Q: What density has been measured for Pb3Cl4(OH)2 (P21/c, fiedlerite, calculated from X-ray cell)?
A: 5.64 g/cm³.

Task: give the experimental result for CaMnSiO4 (glaucochroite).
Answer: density 3.441 g/cm³

Task: give the experimental result for Al(OH)3 (hydrargillite).
Answer: density 2.4 g/cm³

Task: give the experimental result for Na4MgCa3Al4(AsO3OH)12(H2O)9 (currierite, hexagonal).
Answer: density 3.08 g/cm³

Q: What density has been measured for TlBr0.44I0.56 (mixed crystal at melting minimum; percent composition taken as mol%)?
A: 7.2 g/cm³.

Q: What density has been measured for MnCO3 (R-3c, rhodochrosite)?
A: 3.6 g/cm³.

Task: give the experimental result for NaBeCaSi2O6F (leucophane).
Answer: density 2.96 g/cm³

Q: What density has been measured for PbSO4 (anglesite, specific gravity of mineral)?
A: 6.3 g/cm³.

Q: What density has been measured for Cu2(OH)3Cl (R-3m, paratacamite)?
A: 3.74 g/cm³.

Task: give the experimental result for Co2SiO4 (Imma, beta (modified spinel), from unit cell).
Answer: density 5.044 g/cm³

Q: What density has been measured for Ta (99.5% pure)?
A: 16.6 g/cm³.

Q: What density has been measured for Lu2(SO4)3(H2O)8 (X-ray density)?
A: 3.3 g/cm³.